- ZnO (P63mc, wurtzite): thermal conductivity (measured) 1.1 W/(cm K)